Values from experiment

When Ta (bcc) is measured, the cohesive energy is 8.09 eV per atom.
When As4O6 (arsenolite, 0 K) is measured, the cohesive energy is 4.1007 eV per atom.
Researchers measured Cs (sublimation energy) and found that its cohesive energy is 0.82 eV per atom.
Researchers measured Hf (sublimation energy) and found that its cohesive energy is 6.35 eV per atom.
Researchers measured ZrC (Fm-3m, NaCl type) and found that its cohesive energy is 7.875 eV per atom.
When Ga (0 K) is measured, the cohesive energy is 2.88 eV per atom.
When ZrC (Fm-3m, NaCl-type) is measured, the cohesive energy is 7.86 eV per atom.
Researchers measured CrCl2 and found that its cohesive energy is 3.58 eV per atom.
When Kr (solid) is measured, the cohesive energy is 0.11561 eV per atom.
When PbO (red, 0 K) is measured, the cohesive energy is 3.4214 eV per atom.
Researchers measured I (standard enthalpy of formation of gaseous atoms) and found that its cohesive energy is 1.11 eV per atom.
When GaAs (F-43m, zincblende) is measured, the cohesive energy is 3.3 eV per atom.
When Li2Se is measured, the cohesive energy is 3.34 eV per atom.
Researchers measured Nd (standard sublimation enthalpy) and found that its cohesive energy is 3.35 eV per atom.
When BN (F-43m, zincblende) is measured, the cohesive energy is 6.8 eV per atom.
When Os (tabulated as surface binding energy, taken equal to cohesive energy) is measured, the cohesive energy is 8.17 eV per atom.